## TmSb (Fm-3m, NaCl type, 4f, 2L17/2 final state, vs Fermi level, for Tm)
Lab-measured results
core-level binding energy: 11.2 eV

## TiO2 (anatase, Ti 2p3/2, pristine nanotube array, for Ti)
Lab-measured results
core-level binding energy: 458.3 eV

## Mg (2p, for Mg)
Lab-measured results
core-level binding energy: 49 eV

## Nd (M3, for Nd)
Lab-measured results
core-level binding energy: 1298 eV